Experiment gives PbSeO3 (298 K) a formation enthalpy of -127.3 kcal/mol.
Experiment gives NiCr2O4 (298 K) a formation enthalpy of -342 kcal/mol.
Experiments find that RbBr (298 K) has a formation enthalpy of -93.5 kcal/mol.
Experiments find that Ni2Si (298 K) has a formation enthalpy of -33.6 kcal/mol.